When Al2O3 (R-3c, at 4000 nm, sapphire, in the basal plane, 298 K) is measured, the refractive index is 1.677.